Ni0.5Zn0.5Fe2O4 (Fd-3m, spinel) by measurement -> Curie temperature 550 K
CuFe2O4 by measurement -> Curie temperature 710 K
MnAs (P63/mmc, NiAs type (B8_1), first-order transition, on heating) by measurement -> Curie temperature 317 K
V0.2Cr0.6Mn0.2Te by measurement -> Curie temperature 320 K
La0.7Ca0.3Mn0.94Zn0.06O3 by measurement -> Curie temperature 160 K
Fe2P (P-62m, hexagonal, first-order transition) by measurement -> Curie temperature 217 K
Pr2Fe14B (tetragonal R2Fe14B) by measurement -> Curie temperature 564 K
Gd0.125Dy0.875 by measurement -> Curie temperature 120 K
La0.7Ba0.2Na0.1MnO3 by measurement -> Curie temperature 313 K
Y2Fe17 by measurement -> Curie temperature 300 K
EuS (film, thin film) by measurement -> Curie temperature 13.5 K
NpCu2Si2 (I4/mmm, ThCr2Si2 type) by measurement -> Curie temperature 34 K